As measured, Na2Ca2Si9Al6O30(H2O)8 (at 589 nm, middle principal value) is found to have a refractive index of 1.5074.
As measured, CaAl2Si2O8(H2O)4.5 (at 589 nm, gismondine, greatest principal value) is found to have a refractive index of 1.543.
As measured, CaTiOSiO4 (at 589 nm, titanite, natural, 0.40% Fe2O3, 0.27% Al2O3, middle principal value) is found to have a refractive index of 1.97.
As measured, NaNO3 (R-3c, at 589 nm, calcite type, along c) is found to have a refractive index of 1.3348.
PbCl2 (at 589 nm, cotunnite) was studied experimentally, and its refractive index equals 2.199.
As measured, LiF (Fm-3m, at 486 nm, rock-salt) is found to have a refractive index of 1.3948.
Na2CaSi20Al4O48(H2O)14 (at 589 nm, mordenite, greatest principal value) was studied experimentally, and its refractive index equals 1.48.
As measured, SiO2 (at 486.1 nm, quartz, along c, 291 K) is found to have a refractive index of 1.559.
As measured, Ca(UO2)2(PO4)2(H2O)3 (P4/mmm, at 589 nm, meta-autunite (9 A hydrate), tetragonal P4/mmm, in the basal plane) is found to have a refractive index of 1.604.
BaSi2O5 (at 589 nm, β-sanbornite, triclinic, greatest principal value) was studied experimentally, and its refractive index equals 1.624.
As measured, CaMgSi2O6 (at 589 nm, diopside, birefringent, single value) is found to have a refractive index of 1.69.
LiIO3 (at 632.8 nm, along c, 298 K) was studied experimentally, and its refractive index equals 1.7367.
CaB3O3(OH)5(H2O)4 (P21/m, at 589 nm, inyoite, greatest principal value) was studied experimentally, and its refractive index equals 1.516.
As measured, Sc2O3 (film, at 550 nm, e-beam evaporated) is found to have a refractive index of 1.86.
MgCa3(SiO4)2 (at 589 nm, greatest principal value) was studied experimentally, and its refractive index equals 1.724.
BN (at 589 nm, hexagonal graphite-type, along c) was studied experimentally, and its refractive index equals 1.72.
(NH4)2SO4 (at 431 nm, middle principal value, 353 K) was studied experimentally, and its refractive index equals 1.5315.
As measured, ZnSe (infrared ATR crystal) is found to have a refractive index of 2.4.
HgS (at 632.8 nm, α (cinnabar), along c) was studied experimentally, and its refractive index equals 3.24.
As measured, KFe4(OH)4(AsO4)3(H2O)6 (at 589 nm, pharmacosiderite, cubic) is found to have a refractive index of 1.69.
As measured, CaCO3(H2O)6 (at 589 nm, ikaite, middle principal value) is found to have a refractive index of 1.538.
As measured, BeF2 (at 590 nm, thin-film databook value) is found to have a refractive index of 1.33.
As measured, BaZnF4 (at 530 nm, along a) is found to have a refractive index of 1.517.
CdTe (F-43m, at 1060 nm, zincblende) was studied experimentally, and its refractive index equals 2.84.
As measured, Fe2TiO5 (at 671 nm, middle principal value) is found to have a refractive index of 2.39.
Na3PO4 (at 589 nm, middle principal value) was studied experimentally, and its refractive index equals 1.499.
Bi12GeO20 (long-wavelength electronic limit n_inf, extrapolated) was studied experimentally, and its refractive index equals 2.37.
ZnO (298 K) was studied experimentally, and its refractive index equals 2.008.
As measured, Mg9Si4O16F2 (at 589 nm, clinohumite, synthetic pure F compound, least principal value) is found to have a refractive index of 1.608.
KH2PO4 (at 546 nm, tetragonal (-42m), in the basal plane) was studied experimentally, and its refractive index equals 1.512.
BaB2O4 (at 1064 nm, in the basal plane) was studied experimentally, and its refractive index equals 1.6551.
SiO2 (amorphous, at 610 nm) was studied experimentally, and its refractive index equals 1.456.